Reported measurements

composition & method & formation enthalpy [kJ/mol] \\
\hline
Zn3N2 (Ia-3, 298 K) & experiment & -22.6 \\
ZrSi2 (298 K) & experiment & -159.41 \\
Cr2O3 & experiment & -1149 \\
Be2SiO4 (R-3, phenacite, 298 K) & experiment & -2149.3 \\
MnCO3 (trigonal, 298 K) & experiment & -894 \\
AgF2 (298 K) & experiment & -360 \\
HgSe (cubic) & experiment & -59 \\
P (red, 298 K) & experiment & -18 \\
FeCl2 (R-3m, 298 K) & experiment & -341.8 \\
Fe3C (orthorhombic) & experiment & 24 \\
Ni0.65Al0.35(CO3)0.025(SO4)0.15(OH)2(H2O)0.22 (layered double hydroxide) & experiment & -957.52 \\
Co(NO3)2(H2O)3 (298 K) & experiment & -1325.9 \\
NiTe (NiAs type, 298 K) & experiment & -37.6 \\
SeCl4 (298 K) & experiment & -189.54 \\
HgF2 (cubic) & experiment & -421 \\
Fe5Al2Si3O10(OH)8 (daphnite (chamosite), 298 K) & experiment & -7154 \\
Fe3O4 (298 K) & experiment & -1119.2 \\
MnCO3 (hexagonal) & experiment & -894.1 \\
MgH2 & experiment & -75.6 \\
MoS2 (298 K) & experiment & -275.31 \\
TiBr4 (298 K) & experiment & -617.98 \\
Be3B2O6 (298.15 K) & experiment & -3139.3 \\
TiN (298 K) & experiment & -337.86 \\
Re5Si3 (tetragonal, uncertainty 62.8 kJ/mol, 298 K) & experiment & -157.3 \\
SrO & experiment & -604 \\
K2CrO4 & experiment & -1414 \\
CsIO3 (cubic) & experiment & -547 \\
Na0.14UO3 (α, 298.15 K) & experiment & -1267.2 \\
Eu2O3 (298 K) & experiment & -1651.4 \\
FeS (iron-rich pyrrhotite, α, 298 K) & experiment & -100.4 \\
Nb5Si3 (298 K) & experiment & -485.3 \\
Ag2O & experiment & -31.3 \\